composition & method & activation energy of diffusion [kcal/mol] \\
\hline
Ti0.17U0.83 (γ, intrinsic diffusivity, 16.5-18 at% Ti, for Ti, 1223 to 1348 K) & experiment & 40 \\
Mo (for S, 2493 to 2743 K) & experiment & 101 \\
Zr0.947Ta0.053 (for Zr, 1173 to 1473 K) & experiment & 30.5 \\
Zr (α, chemical diffusion, 1.15 at% Pu, for Pu, 973 to 1073 K) & experiment & 65 \\
Ti (β, bcc, high-temperature branch of curved Arrhenius plot, for Ti) & experiment & 60 \\
Ag (for Ag, 823 to 1173 K) & experiment & 44.05 \\
Au0.65Ag0.13Cu0.221 (ternary partial chemical diffusion coefficient D_AuAu, Cu as dependent component, for Au, 773 to 1043 K) & experiment & 43.2 \\
Tl (P63/mmc, hcp, for Tl, along a, 423 to 499 K) & experiment & 22.6 \\
Fe0.9944Al0.0056 (for Fe, 973 to 1173 K) & experiment & 52 \\
Ta (for U, 1873 to 2423 K) & experiment & 84.4 \\
Mo (for W, 1973 to 2373 K) & experiment & 112.9 \\
Cu0.407Ni0.279Zn0.314 (polycrystal, for Zn, 1033 to 1249 K) & experiment & 47.4 \\
Au0.2Ni0.8 (polycrystal, for Au) & experiment & 60.5 \\
Au (polycrystal, for Ni, 975 to 1261 K) & experiment & 42 \\
Fe (Fm-3m, polycrystal, γ, for Cr, 1223 to 1673 K) & experiment & 69.7 \\
Ti (polycrystal, β, for Cr, 1223 to 1873 K) & experiment & 35.1 \\